Laboratory data

GaAs (F-43m, zincblende, along [001], 298 K) by measurement -> transverse speed of sound 3.3 km/s
SiO2 (amorphous, hypersonic, at 12.4 GHz, 296 K) by measurement -> transverse speed of sound 3.8 km/s
Si (along [100], 293 K) by measurement -> transverse speed of sound 5.8 km/s
Be by measurement -> transverse speed of sound 9 km/s
Ti (isotropic) by measurement -> transverse speed of sound 3.1 km/s
KBr (polarised along [1-10], along [110], 293 K) by measurement -> transverse speed of sound 2.3 km/s
Si3N4 (ceramic) by measurement -> transverse speed of sound 6.2 km/s
MnF2 (polarised along [001], along [100], 4.2 K) by measurement -> transverse speed of sound 2.8 km/s
Pd (along [111], 298 K) by measurement -> transverse speed of sound 1.9 km/s
Si by measurement -> transverse speed of sound 5.4 km/s
KAl3Si3O10(OH)2 (muscovite, displacement along [010], along [001]) by measurement -> transverse speed of sound 2 km/s
Zr (polycrystal, 293 K) by measurement -> transverse speed of sound 2.2 km/s